In the laboratory, Pr (β, cubic) shows a melting point of 935 °C.
In the laboratory, TlCrF4 (incongruent) shows a melting point of 871 °C.
According to lab measurements, CaAl2Si2O8 (anorthite) has a melting point of 1560 °C.
According to lab measurements, Cs2ThF6 (congruent) has a melting point of 869 °C.
In the laboratory, Hg4GeS6 (incongruent) shows a melting point of 720 °C.
In the laboratory, YbF3 shows a melting point of 1157 °C.
In the laboratory, VN (fcc metal lattice) shows a melting point of 2050 °C.
According to lab measurements, Ge4S6I4 (trigonal, incongruent) has a melting point of 310 °C.
In the laboratory, NaCl shows a melting point of 819 °C.
In the laboratory, KPO3 (approximate) shows a melting point of 815 °C.
According to lab measurements, Y3Al5O12 (cubic, Ce-doped scintillator) has a melting point of 1970 °C.
According to lab measurements, Sn (ITS-90 scale) has a melting point of 231.93 °C.
According to lab measurements, As2S3 (P21/c, orpiment) has a melting point of 312 °C.
In the laboratory, Se (rounded to nearest 10 C) shows a melting point of 220 °C.
In the laboratory, Bi2Te3 shows a melting point of 588.5 °C.
According to lab measurements, Ta2O5 has a melting point of 1879 °C.
In the laboratory, GaI3 shows a melting point of 211 °C.
According to lab measurements, AgCl (Fm-3m, NaCl type) has a melting point of 455 °C.
According to lab measurements, B2F4 (P21/c, monoclinic) has a melting point of -56 °C.
In the laboratory, Cr23C6 (approximate) shows a melting point of 1580 °C.
According to lab measurements, HI has a melting point of -51.9 °C.
According to lab measurements, SnCl4(H2O)3 (monoclinic) has a melting point of 80 °C.
In the laboratory, AlCl3 (above its 180 C sublimation point) shows a melting point of 192 °C.
In the laboratory, S (yellow sulfur) shows a melting point of 115 °C.